- AlN (hexagonal, load 1 kgf): Knoop hardness (measured) 1230 kgf/mm²
- V (Im-3m, (111) face, bcc, along [11-2]): Knoop hardness (measured) 92 kgf/mm²
- Be2C: Knoop hardness (measured) 2690 kgf/mm²
- KAl2(AlSi3O10)(OH)2 (muscovite): Knoop hardness (measured) 110 kgf/mm²
- SiC (ceramic, α (mainly 6H), 2 kg load; pressureless sintered with B, residual graphite, density 3.163 g/cm3): Knoop hardness (measured) 2100 kgf/mm²
- ZrB2 (120 g load): Knoop hardness (measured) 1500 kgf/mm²
- UBe13 (sintered): Knoop hardness (measured) 1160 kgf/mm²
- TlBr0.44I0.56 (KRS-5): Knoop hardness (measured) 40 kgf/mm²
- Si3N4 (hexagonal): Knoop hardness (measured) 3400 kgf/mm²
- Cr2O3 (ceramic): Knoop hardness (measured) 1300 kgf/mm²
- TiC (face centered cubic, 273 K): Knoop hardness (measured) 3300 kgf/mm²
- UO2 (100 g load): Knoop hardness (measured) 600 kgf/mm²
- SiO2 (quartz): Knoop hardness (measured) 1000 kgf/mm²
- USi (Pnma, FeB type, 100 g load): Knoop hardness (measured) 745 kgf/mm²
- InP: Knoop hardness (measured) 520 kgf/mm²
- SiO2 (amorphous, fused silica): Knoop hardness (measured) 600 kgf/mm²
- ThB4 (100 g load): Knoop hardness (measured) 1360 kgf/mm²
- ThO2 (thorianite, 293 K): Knoop hardness (measured) 550 kgf/mm²
- HfC (approximate): Knoop hardness (measured) 2800 kgf/mm²
- TlBr0.42I0.58 (Pm-3m, CsCl type): Knoop hardness (measured) 40 kgf/mm²
- C (polycrystal, diamond, 100 g load): Knoop hardness (measured) 7000 kgf/mm²
- C (Fd-3m, polycrystal, diamond, sintered): Knoop hardness (measured) 5000 kgf/mm²
- Cu (film, electrodeposited, cyanide bath with Rochelle salts, no ultrasonic agitation, 200 g load): Knoop hardness (measured) 167 kgf/mm²
- C (Fd-3m, diamond, 298 K): Knoop hardness (measured) 9000 kgf/mm²
- Sn (polycrystal, 50 g load): Knoop hardness (measured) 7.2 kgf/mm²
- Al23O27N5 (ceramic, AlON): Knoop hardness (measured) 1850 kgf/mm²
- InP (F-43m, zincblende): Knoop hardness (measured) 460 kgf/mm²
- B4C (50 g load): Knoop hardness (measured) 2260 kgf/mm²
- TiC (approximate): Knoop hardness (measured) 2750 kgf/mm²
- C (Fd-3m, diamond, approximate value): Knoop hardness (measured) 6000 kgf/mm²
- ZrN (approximate): Knoop hardness (measured) 1750 kgf/mm²
- MnS ((100) face, α, along = long axis of indent, along [0-11], 203 K): Knoop hardness (measured) 188 kgf/mm²